Measured properties

According to lab measurements, InSb (cubic) has an electronic permittivity of 15.68. In the laboratory, BeO (P63mc, wurtzite) shows an electronic permittivity of 3. According to lab measurements, InN (P63mc, wurtzite) has an electronic permittivity of 6.7. According to lab measurements, HgS (P3221, α, in the basal plane) has an electronic permittivity of 6.25. According to lab measurements, GaSe (along c) has an electronic permittivity of 5.76. According to lab measurements, GaSb (ZnS structure, 4 K) has an electronic permittivity of 14.4. In the laboratory, CdSe (P63mc, wurtzite, averaged) shows an electronic permittivity of 6.1. According to lab measurements, CdTe (single-oscillator fit, 300 K) has an electronic permittivity of 6.7.